NaNO2 (sign convention uncertain) was studied experimentally, and its piezoelectric coefficient d32 equals -2.8 pC/N. As measured, KNbO3 (orthorhombic) is found to have a piezoelectric coefficient d32 of -19.5 pC/N.